Ga0.2In0.8Sb exhibits a band gap of around 0.23 eV.

The conduction band of AgGaGe2Se6 lies approximately 2.15 eV above its valence band.